| compound | unit cell, experimental |
|---|---|
| Sn24P19.3Br4.62I3.38 (clathrate-I) | a = 10.886 Å |
| HgBa2CaCu2O6 (tetragonal, unspecified oxygen excess) | a = 3.856 Å |